Values from experiment

Si (for P) by measurement -> defect level below the conduction band 0.044 eV
C (film, diamond, donor, P 4e17 cm-3, for P) by measurement -> defect level below the conduction band 0.59 eV
CdTe (shallower electron trap, high-resistivity material, for Br) by measurement -> defect level below the conduction band 0.025 eV
GaP (double donor, second ionisation (4+/5+), optical ionisation energy, for P antisite on Ga site) by measurement -> defect level below the conduction band 1.1 eV
Si (donor (0/+), for interstitial Ti) by measurement -> defect level below the conduction band 0.27 eV
Si (interstitial, for C) by measurement -> defect level below the conduction band 0.12 eV
Si (for vacancy-oxygen pair) by measurement -> defect level below the conduction band 0.17 eV
Si (donor, ionisation of neutral As, for As) by measurement -> defect level below the conduction band 0.054 eV
Si (acceptor, interstitial Ti, for Ti) by measurement -> defect level below the conduction band 0.09 eV
Si (double acceptor, (-/--), substitutional, for Cd) by measurement -> defect level below the conduction band 0.45 eV
Si (double donor, second level, interstitial Mg, for Mg) by measurement -> defect level below the conduction band 0.25 eV
Si (donor, for P, 298 K) by measurement -> defect level below the conduction band 0.045 eV
Ge (donor or acceptor, type undetermined, for Au) by measurement -> defect level below the conduction band 0.2 eV
Ge (diamond, donor, for Sb) by measurement -> defect level below the conduction band 0.0096 eV
GaN (film, donor, C on Ga site, MBE-grown, for C) by measurement -> defect level below the conduction band 0.11 eV
Si (donor, for Cs) by measurement -> defect level below the conduction band 0.3 eV
Si (A centre, radiation-induced, for A centre (vacancy-oxygen)) by measurement -> defect level below the conduction band 0.18 eV
Ga2O3 (β, acceptor, Fe on Ga site, E2 electron trap, approximate, for Fe) by measurement -> defect level below the conduction band 0.8 eV
SiC (P63mc, 6H, donor, for N) by measurement -> defect level below the conduction band 0.081 eV
InP (electron trap, as-grown LEC n-type, for P vacancy) by measurement -> defect level below the conduction band 0.45 eV
GaAs (double donor, plastically deformed, for As antisite on Ga site, 6 K) by measurement -> defect level below the conduction band 0.77 eV
Si (nitrogen-related level, as-grown n-type float-zone, for N) by measurement -> defect level below the conduction band 0.57 eV
InP (deep acceptor, becomes Cr2+ when ionized, n-type, for Cr) by measurement -> defect level below the conduction band 0.35 eV
SiC (film, 4H, Z1/2 level, approximate value, as-grown epitaxial layer, for C vacancy) by measurement -> defect level below the conduction band 0.7 eV